Experimental results

When ZnO (P63mc, wurtzite) is measured, the zone-centre TO phonon is 51 meV. Researchers measured TlBr (Pm-3m, CsCl type, 4 K) and found that its zone-centre TO phonon is 5.6 meV.